CeTi₂O₆ has a band gap of about 2.7 eV. For Cu₂V₂O₇, $E_g$ = 2.2 eV.